Experimental results

Q: What Poisson's ratio has been measured for Pd (annealed, 296 K)?
A: 0.39.

Q: What Poisson's ratio has been measured for TiB2 (ceramic, 6.0 um grain size, density 4.56 g/cm3, 0.16 wt% Ni)?
A: 0.11.

Task: give the experimental result for Al3Sc (Pm-3m, L1_2, 298 K).
Answer: Poisson's ratio 0.22

Task: give the experimental result for BaF2 (Fm-3m, fluorite, Hill average of single-crystal constants, 298 K).
Answer: Poisson's ratio 0.309

Task: give the experimental result for Zn (polycrystal, rolled or cast building zinc).
Answer: Poisson's ratio 0.25

Task: give the experimental result for BaO (Fm-3m, rock salt, Hill average from single-crystal constants, 298 K).
Answer: Poisson's ratio 0.256

Task: give the experimental result for VC0.83 (used for 600 C calculation).
Answer: Poisson's ratio 0.227

Q: What Poisson's ratio has been measured for B4C (rhombohedral)?
A: 0.19.

Task: give the experimental result for Ti3AlC2.
Answer: Poisson's ratio 0.2

Q: What Poisson's ratio has been measured for Si (isotropic-solid value)?
A: 0.218.

Q: What Poisson's ratio has been measured for Tb (P63/mmc, hcp)?
A: 0.261.

Q: What Poisson's ratio has been measured for Si?
A: 0.25.